Table 2. Band-gap energy of some solids
Material	$E_g$ (eV)
KCa₂Fe₄As₄F₂	0
In0.7Ga0.3As	0.58
FeAs₂	0.2
PtAs₂	0.5